Magnesium dibromide is known to have a band gap of approximately 8.2 eV. InMg₃ is a metal, with no band gap.